Measured properties

composition & method & refractive index \\
\hline
ZnSe (at 5000 nm) & experiment & 2.44 \\
KBr (long-wavelength limit, n infinity) & experiment & 1.537 \\
CaCO3 (R-3c, at 589 nm, calcite, in the basal plane) & experiment & 1.66 \\
PbSe (at 4000 nm) & experiment & 5 \\
NH4H2PO4 (at 1152.28 nm, relative to air, along c, 298 K) & experiment & 1.4667 \\
SiO2 (amorphous, film, at 1300 nm) & experiment & 1.455 \\
CsTiOAsO4 (at 1320 nm, least principal value, 298 K) & experiment & 1.8441 \\
Al2O3 (R-3c, at 1319 nm, sapphire, in the basal plane) & experiment & 1.7502 \\
SiC (at 589 nm, greatest principal value) & experiment & 2.691 \\
Si2O3 (film, at 550 nm, substrate at 303 K) & experiment & 1.55 \\
LiTaO3 (at 630 nm, in the basal plane, 298 K) & experiment & 2.176 \\
ZnS (at 589 nm, hexagonal, along c) & experiment & 2.378 \\
Mg(UO2)2(PO4)2(H2O)10 (P21/c, at 589 nm, saleeite, least principal value) & experiment & 1.559 \\
KH2PO4 (at 200 nm, in air, in the basal plane) & experiment & 1.621 \\
Al4SiO8 (at 589.3 nm, mullite, middle principal value) & experiment & 1.6429 \\
CaSO4(H2O)0.5 (at 589 nm, β-hemihydrate, greatest principal value) & experiment & 1.556 \\
Fe2SiO4 (at 589 nm, fayalite, middle principal value) & experiment & 1.877 \\
Pb5(VO4)3Cl (at 589 nm, vanadinite, along c) & experiment & 2.299 \\
PbF2 (at 750 nm, cubic) & experiment & 1.754 \\
MgAl2O4 (Fd-3m, at 1000 nm, spinel) & experiment & 1.73 \\
Ca (at 488 nm) & experiment & 0.28 \\
Mn7SbAsO12 (at 589 nm, manganostibite, least principal value) & experiment & 1.92 \\
SiC (α, n_infinity, electronic long-wavelength limit, in the basal plane) & experiment & 2.56 \\
Ca4O(PO4)2 (at 589 nm, greatest principal value) & experiment & 1.656 \\